Experimental results

[measured] B: Young's modulus = 382 GPa
[measured] Al2O3 (R-3c, sapphire, from reduced modulus): Young's modulus = 410 GPa
[measured] MgO (ceramic, 294 K): Young's modulus = 276 GPa
[measured] Bi (isotropic): Young's modulus = 31.9 GPa